Measured properties

Mo (for Nb, 2123 to 2623 K) | measured | activation energy of diffusion 4.69 eV
Si (mean of several published measurements, for Ge) | measured | activation energy of diffusion 5.14 eV
Si (above about 800 C, for N) | measured | activation energy of diffusion 2.9 eV
Be (P63/mmc, hcp, for Be, in the basal plane, 833 to 1321 K) | measured | activation energy of diffusion 1.62 eV
InSb (for Zn) | measured | activation energy of diffusion 1.35 eV
Au (mono-vacancy contribution, from analysis of several experimental data sets, for Au) | measured | activation energy of diffusion 1.76 eV
AgCl (Fm-3m, NaCl type, for Ag) | measured | activation energy of diffusion 0.9 eV
Si (for Li, 573 to 823 K) | measured | activation energy of diffusion 0.66 eV
Al (dilute, for Zn, 678 to 928 K) | measured | activation energy of diffusion 1.34 eV
Si (intrinsic doping, inert ambient, for As, 1223 to 1423 K) | measured | activation energy of diffusion 4.11 eV
Fe (γ, for C) | measured | activation energy of diffusion 1.3877 eV
Fe (Fm-3m, fcc, for Fe) | measured | activation energy of diffusion 3.1 eV
Li2SO4 (fcc, for Na) | measured | activation energy of diffusion 0.31 eV
Ni (free diffusion, for H) | measured | activation energy of diffusion 0.41 eV
GaP (F-43m, zincblende, for S) | measured | activation energy of diffusion 4.7 eV
Si (neutral-vacancy component only, for Sb) | measured | activation energy of diffusion 3.65 eV